Values from experiment

formula, source, Debye temperature [K]
"LiBr (Fm-3m, rock salt, Hill average of room-temperature elastic constants, elastic, 295 K)", experimental, 250.6
KCl, experimental, 236.3
"Ni (from heat capacity at T near half the Debye temperature, calorimetric)", experimental, 440
AgBr, experimental, 168